Reported measurements

[measured] Si (approximate, from broadening of implanted As profile during annealing, for As): activation energy of diffusion = 4 eV
[measured] H2O (hexagonal ice, for O): activation energy of diffusion = 0.63 eV